Experiments find that ZrW2O8 (orthorhombic, approximate, above 350 K, along c) has a linear thermal expansion coefficient of -10.5 10⁻⁶/K.